According to lab measurements, NaPO3 (at 589 nm, least principal value) has a refractive index of 1.474. According to lab measurements, NiSO4(H2O)7 (at 589 nm, morenosite, greatest principal value) has a refractive index of 1.49.